Measured properties

AlN (P63mc, wurtzite, 298 K) was studied experimentally, and its piezoelectric coefficient d31 equals -2 pC/N.
Al0.6Sc0.4N (typical value) was studied experimentally, and its piezoelectric coefficient d31 equals -13 pC/N.
As measured, LiTaO3 is found to have a piezoelectric coefficient d31 of -3 pC/N.
Ba0.92Ca0.08TiO3 (ceramic, poled, 298 K) was studied experimentally, and its piezoelectric coefficient d31 equals -52.4 pC/N.
As measured, NaLiSO4 is found to have a piezoelectric coefficient d31 of 0.01 pC/N.
As measured, Pb(Mg0.24Nb0.48Ti0.28)O3 (perovskite, [001]-poled, polydomain, 4mm macroscopic symmetry, 298 K) is found to have a piezoelectric coefficient d31 of -569 pC/N.
As measured, PbZn0.3067Nb0.6133Ti0.08O3 (perovskite, poled along pseudocubic [111]) is found to have a piezoelectric coefficient d31 of -20 pC/N.
As measured, K0.8Na0.2NbO3 (orthorhombic, poled along [001]C, multidomain, 298 K) is found to have a piezoelectric coefficient d31 of -23.2 pC/N.
As measured, Pb(Mg0.3333Nb0.6667)0.70Ti0.30O3 ([001]-poled, multidomain, effective 4mm symmetry, 298 K) is found to have a piezoelectric coefficient d31 of -921 pC/N.
PbTi0.4116Zr0.5684Cd0.01W0.01O3 (ceramic, poled) was studied experimentally, and its piezoelectric coefficient d31 equals -93 pC/N.
BeO (hexagonal 6mm) was studied experimentally, and its piezoelectric coefficient d31 equals -0.12 pC/N.
As measured, Pb(Ti0.48Zr0.52)O3 (ceramic, poled) is found to have a piezoelectric coefficient d31 of -93.5 pC/N.
AlN (P63mc, wurtzite, 298 K) was studied experimentally, and its piezoelectric coefficient d31 equals -2.65 pC/N.
As measured, Ba(Zr0.2Ti0.8)O3 (ceramic, magnitude, sign not printed; normally sintered at 1400 C) is found to have a piezoelectric coefficient d31 of 91 pC/N.
As measured, CdS (hexagonal, class 6mm) is found to have a piezoelectric coefficient d31 of -5.2 pC/N.
LiNbO3 (trigonal 3m, 298 K) was studied experimentally, and its piezoelectric coefficient d31 equals -1 pC/N.